Values from experiment

[experimental] Cu (polycrystal, unstressed, polarized perpendicular to later stress axis): transverse speed of sound = 2240 m/s
[experimental] TeO2 (P41212, paratellurite, polarised along [1-10], along [110]): transverse speed of sound = 616 m/s
[experimental] Cd3P2 (polycrystal): transverse speed of sound = 2000 m/s
[experimental] Zn (polycrystal, hcp): transverse speed of sound = 2350 m/s
[experimental] Sn (from measured elastic properties): transverse speed of sound = 1670 m/s
[experimental] Fe2O3 (R-3c, hematite, sample density 5.007 g/cm3): transverse speed of sound = 4020 m/s
[experimental] Zn4Si2O7(OH)2(H2O) (hemimorphite, single observed shear mode, near a-c plane; along = direction cosines, along [0.812,-0.009,-0.583], 298 K): transverse speed of sound = 2950 m/s
[experimental] H2O (polycrystal, ice, natural Antarctic ice sheet, upper refracting layer, field measurement, 244.75 K): transverse speed of sound = 1930 m/s
[experimental] ZnO (P63mc, film, wurtzite): transverse speed of sound = 2650 m/s
[experimental] Al: transverse speed of sound = 3160 m/s
[experimental] Al68.7Pd21.7Mn9.6 (icosahedral quasicrystal): transverse speed of sound = 3600 m/s
[experimental] Ni (Fm-3m, polycrystal, fcc): transverse speed of sound = 3100 m/s